Reported measurements

Measurements on TiO0.86 (liquid metal, with Cu, 1423 K) yield a work of adhesion of 1.65 J/m². Measurements on Al2O3 (sapphire, liquid metal, in vacuum, with Ni0.9901Ti0.0099, 1773 K) yield a work of adhesion of 1.64 J/m². Measurements on C ((111) face, diamond, liquid metal, face roughness Ra 0.051 um, with Au, 1373 K) yield a work of adhesion of 0.081 J/m². Measurements on TiO0.86 (liquid metal, with Cu) yield a work of adhesion of 1.65 J/m². By experiment, one obtains for C ((100) face, diamond, liquid metal, face roughness Ra 0.010 um, with Ge, 1373 K) a work of adhesion of 0.073 J/m². Measurements on Al2O3 (R-3c, (0001) face, α, liquid metal, in vacuum, with In) yield a work of adhesion of 0.309 J/m². Measurements on Al2O3 (sapphire, liquid metal, ZrO2 reaction layer at interface, corrected to 1500 C, with Ni0.99Zr0.01, 1773 K) yield a work of adhesion of 0.5 J/m². Measurements on SiC (liquid metal with 0.5 at% Si, with Ge, 1503 K) yield a work of adhesion of 0.258 J/m².